Experiments find that Li4SiO4 (ceramic, biphasic sample with nominal 50 mol% Li2TiO3) has a monoclinic angle β of 99.005 °. Experiments find that K2Mg(SO4)2(H2O)6 (picromerite) has a monoclinic angle β of 104.8 °. Experiment gives TlPbAsS3 (richardsollyite) a monoclinic angle β of 108.67 °. Experiments find that Cd4GeS6 (monoclinic) has a monoclinic angle β of 110.2 °. Experiment gives Ca1.54Mn1.46Fe(PO4)3 (alluaudite, 293 K) a monoclinic angle β of 115.67 °. Experiments find that K1.46Pb3.08Bi11.46Se21 (monoclinic) has a monoclinic angle β of 112.1 °. Experiments find that CrH(SO4)2(H2O)7 has a monoclinic angle β of 109.8 °. Experiments find that Sn(SeO3)2 (β, monoclinic) has a monoclinic angle β of 111.01 °.